- Cu2MnAl (L21): Curie temperature (measured) 603 K
- Co2MnGe (L21): Curie temperature (measured) 905 K
- Mn4N: Curie temperature (measured) 752 K
- Tb (transition from helical antiferromagnet to ferromagnet): Curie temperature (measured) 223 K
- SmFe0.8Ni0.2O2.8F0.2: Curie temperature (measured) 655 K
- La0.4Eu0.3Ba0.3MnO3 (R-3c, polycrystal, rhombohedral): Curie temperature (measured) 142 K
- Mn3AlC: Curie temperature (measured) 272 K
- Y3Ga1.84Fe3.16O12: Curie temperature (measured) 226.9 K
- La1.2Sr1.8Mn2O7: Curie temperature (measured) 150 K
- Ba2NiReO6 (B-site ordered perovskite): Curie temperature (measured) 18 K
- La2CuMnO6 (slowly cooled): Curie temperature (measured) 55 K
- CuNi0.5Mn1.5O4 (Fd-3m, spinel, ferrimagnetic): Curie temperature (measured) 150 K
- Er (electrolysis-purified, 99.97 at.%): Curie temperature (measured) 18.7 K
- Er (P63/mmc, hcp): Curie temperature (measured) 19.5 K
- LaFe11.7Si1.3 (Fm-3c, NaZn13 type, first-order transition, on heating): Curie temperature (measured) 188 K
- La0.7Sr0.3Mn0.97Ni0.03O3: Curie temperature (measured) 347 K